Reported measurements

Experiment gives Pb0.884Cd0.116Te (equation-of-state fit, K' fixed at 4) a bulk modulus of 33.5 GPa.
Experiment gives H (solid, isothermal, 4 K) a bulk modulus of 0.2 GPa.
Experiments find that Ti3SiC2 (P63/mmc) has a bulk modulus of 206 GPa.
Experiments find that CaF2 (from single-crystal elastic constants, 195 K) has a bulk modulus of 85.9 GPa.
Experiment gives Au (Fm-3m, fcc, derived from single-crystal elastic constants, 298 K) a bulk modulus of 172.8 GPa.
Experiment gives KGa(SO4)2(H2O)12 (alum, from single-crystal elastic constants, 298 K) a bulk modulus of 14.5 GPa.
Experiment gives KI (isothermal, 200 K) a bulk modulus of 12.1 GPa.
Experiment gives Fe2SiO4 (adiabatic, isotropic average, 300 K) a bulk modulus of 138 GPa.
Experiment gives Fe (ε (hcp), high-pressure phase, extrapolated to zero pressure) a bulk modulus of 164.8 GPa.
Experiments find that FeSi (isothermal, K' fixed at 4.0) has a bulk modulus of 172 GPa.
Experiment gives NaI (cubic, from single-crystal elastic constants, 295 K) a bulk modulus of 16.1 GPa.
Experiment gives B4C (ceramic) a bulk modulus of 233.4 GPa.
Experiment gives KCl0.832Br0.168 (Fm-3m, rock salt, adiabatic, from single-crystal constants, 298 K) a bulk modulus of 17.67 GPa.
Experiments find that Mg3Al2Si3O12 (pyrope, synthetic sample, K' refined, 300 K) has a bulk modulus of 171 GPa.
Experiments find that Er (hexagonal, adiabatic, from single-crystal elastic constants, Voigt average, 298 K) has a bulk modulus of 45.6 GPa.
Experiments find that YAlO3 has a bulk modulus of 192 GPa.
Experiment gives Pb0.9499Tl0.0501 (from single-crystal elastic constants, 100 K) a bulk modulus of 46.2 GPa.
Experiments find that Ni24.75Co24.75Fe24.75Cr24.75Pd1 (fcc, third-order Birch-Murnaghan fit) has a bulk modulus of 190 GPa.
Experiment gives Mg2SiO4 (powder, forsterite, isothermal, 298 K) a bulk modulus of 120 GPa.
Experiment gives EuS a bulk modulus of 60 GPa.
Experiment gives H2O (hexagonal ice, adiabatic, from single-crystal constants, 257 K) a bulk modulus of 8.15 GPa.
Experiment gives Al4.68Si1.32O9.66 (Pbam, ceramic, mullite, 0.6% porosity) a bulk modulus of 168.9 GPa.
Experiments find that Mg2SiO4 (Pnma, olivine, adiabatic, Hill average of single-crystal constants, 298 K) has a bulk modulus of 129.2 GPa.
Experiments find that KI (Fm-3m, B1 (NaCl-type)) has a bulk modulus of 12 GPa.